Laboratory data

## Lu3Al5O12 (at 589 nm)
Experimental results
refractive index: 1.8423

## SiO2 (C2/c, at 589 nm, coesite, mean index)
Experimental results
refractive index: 1.596

## Mg3(AsO4)2(H2O)8 (at 589 nm, hoernesite)
Experimental results
refractive index: 1.571

## Al2SiO4F2 (at 486 nm, topaz, natural crystal, greatest principal value)
Experimental results
refractive index: 1.6303

## CuPb(TeO3)2(H2O) (at 589 nm, choloalite)
Experimental results
refractive index: 2.04

## MgAl2O4 (at 589 nm, spinel, natural stone)
Experimental results
refractive index: 1.718

## CeO2 (at 589 nm)
Experimental results
refractive index: 2.42

## Be3Al2Si6O18 (at 589 nm, beryl, aquamarine, greatest principal value)
Experimental results
refractive index: 1.575

## KNbO3 (long-wavelength electronic limit n_inf, extrapolated, middle principal value)
Experimental results
refractive index: 2.199

## Ge (at 633 nm)
Experimental results
refractive index: 5.51

## CsH2AsO4 (at 532.1 nm, along c, 298 K)
Experimental results
refractive index: 1.5514

## Ca(UO2)2V2O8(H2O)4 (at 589 nm, tyuyamunite, greatest principal value)
Experimental results
refractive index: 1.895

## AlCl3(H2O)6 (at 589 nm)
Experimental results
refractive index: 1.6

## SiC (at 589.5 nm, 6H, along c, 300 K)
Experimental results
refractive index: 2.689

## ZnS (at 3000 nm, 293 K)
Experimental results
refractive index: 2.27

## Na2B(OH)4Cl (at 589 nm, teepleite, tetragonal)
Experimental results
refractive index: 1.519

## Ni (at 200 nm, 298 K)
Experimental results
refractive index: 1.2241

## LiIO3 (at 630 nm, point group 6, along c)
Experimental results
refractive index: 1.74

## LiTaO3 (R3c, at 633 nm, lithium niobate type, in the basal plane)
Experimental results
refractive index: 2.176

## PbCO3 (at 527 nm, cerussite, middle principal value)
Experimental results
refractive index: 2.0919

## BaSO4 (Pnma, at 431 nm, baryte, least principal value, 291 K)
Experimental results
refractive index: 1.6481

## Al2O3 (at 589 nm, polymorph with mixed 4- and 6-coordinate Al)
Experimental results
refractive index: 1.696

## KF (at 5000 nm, cubic)
Experimental results
refractive index: 1.344

## C (at 589 nm, diamond)
Experimental results
refractive index: 2.4195